Experiment gives MnWO4 (monoclinic, 298 K) a formation enthalpy of -1300 kJ/mol.
Experiments find that LiF (Fm-3m, rock-salt, sum of Born-Haber cycle steps) has a formation enthalpy of -617 kJ/mol.